Experimental results

compound	Debye temperature (measured) [K]
KPb2Nb5O15 (Hill average from single-crystal elastic constants, elastic, 298 K)	360
Gd (hcp (α), 0 K)	170
Ni (Debye fit where heat capacity is half the Dulong-Petit value, calorimetric)	375
Li (from T^3 range at low temperature, calorimetric)	344
In	140
RbI (Fm-3m, NaCl structure, near 0 K, calorimetric, 0 K)	103
C (Fd-3m, diamond, from T^3 range at low temperature, calorimetric)	2230
Te (low-temperature limit, calorimetric)	153
Pb (approximate, rounded value)	100
Cu (Fm-3m, fcc, low-temperature limit (T to 0 K), calorimetric)	344
La (limit T to 0 K, calorimetric)	145
Ni (from heat capacity at moderate temperatures, calorimetric)	441
CaB6 (diffraction)	700
Pb (fcc, from low-temperature heat capacity, calorimetric)	102
PbS (elastic)	212
NaCl (elastic, 300 K)	304
Fe (isotropic continuum average, elastic)	484
SrPt4Ge12 (filled skutterudite, calorimetric)	220
LaB6 (derived from measured elastic constants, elastic, 298 K)	404
V (Im-3m, bcc, 298 K)	360
Sb (fitted where Cv is about half the Dulong-Petit value, calorimetric)	200
Ba8Ni4Ge42 (calorimetric)	282
RbI (Fm-3m, NaCl structure, from Debye-Waller factors, diffraction, 298 K)	95
Cu (from low-temperature heat capacity, calorimetric)	348